Researchers measured MgAl2O4 (spinel, 800 K) and found that its elastic constant C44 is 149.2 GPa. Researchers measured Cd (P63/mmc, hcp, adiabatic, 300 K) and found that its elastic constant C44 is 19.85 GPa. Researchers measured Fe0.92O (wüstite, 298 K) and found that its elastic constant C44 is 44.7 GPa. Researchers measured SiO2 (quartz, average of three determinations, natural quartz, constant field, IRE 1945 axes) and found that its elastic constant C44 is 58.29 GPa. Researchers measured NaBrO3 (298 K) and found that its elastic constant C44 is 15 GPa. Researchers measured Ni (low reliability, 300 K) and found that its elastic constant C44 is 123.5 GPa. Researchers measured ZnS (P63mc, wurtzite, adiabatic, 298 K) and found that its elastic constant C44 is 28.85 GPa. Researchers measured RbMnF3 (298 K) and found that its elastic constant C44 is 32 GPa. Researchers measured AgCl (230 K) and found that its elastic constant C44 is 6.35 GPa. Researchers measured Sn (white, 77 K) and found that its elastic constant C44 is 26.2 GPa. Researchers measured Ti0.706V0.294 (bcc) and found that its elastic constant C44 is 39.66 GPa. Researchers measured EuO (Fm-3m, 78 K) and found that its elastic constant C44 is 54.2 GPa.